Laboratory data

Experiments find that HfC (fcc, theoretical density from lattice) has a density of 12.7 g/cm³.
Experiments find that Mg (hexagonal, 298 K) has a density of 1.74 g/cm³.
Experiment gives Hg(SCN)2 (monoclinic) a density of 3.73 g/cm³.
Experiments find that Ga (Cmce, A11) has a density of 5.925 g/cm³.
Experiment gives K2Fe(SO4)2(H2O)4 (C2/m, mereiterite, from X-ray cell) a density of 2.358 g/cm³.
Experiments find that Mg2SiO4 (forsterite, X-ray density) has a density of 3.222 g/cm³.
Experiment gives Pb5(SeO4)2(TeO4)(CO3) (orthorhombic, calculated from X-ray cell, 100 K) a density of 7.276 g/cm³.
Experiments find that ZrSiO4 (zircon, natural gem, golden, Indo-China) has a density of 4.697 g/cm³.
Experiments find that Rb2Sn2S8 (β, orthorhombic, calculated from X-ray cell) has a density of 3.28 g/cm³.
Experiments find that BaAl2Si3O10(H2O)4 (edingtonite, specific gravity) has a density of 2.694 g/cm³.
Experiments find that CaCO3 (powder, ground natural calcium carbonate filler) has a density of 2.71 g/cm³.
Experiment gives CsCdErTe3 (orthorhombic, X-ray density) a density of 6.016 g/cm³.
Experiment gives (NH4)2PtBr6 (cubic, 298 K) a density of 4.265 g/cm³.
Experiment gives La0.75Al0.25FeO3 (powder, X-ray cell density) a density of 5.9189 g/cm³.
Experiment gives Ag5SbS4 (stephanite, specific gravity of mineral) a density of 6.2 g/cm³.
Experiments find that Ti0.5Fe0.5OF (P42/mnm, rutile, X-ray density) has a density of 4.44 g/cm³.